Ni0.639Fe0.361 (approximate value, 65 wt% Ni) by measurement -> Curie temperature 600 °C
Ni by measurement -> Curie temperature 367 °C
BaCo2Fe15.6Ga0.4O27 (P63/mmc, W-type hexagonal ferrite) by measurement -> Curie temperature 473 °C
Ni (coarse-grained, same value in nanocrystalline state) by measurement -> Curie temperature 360 °C